[lab-measured] NaNO2 (maximum value): spontaneous polarisation = 12 μC/cm²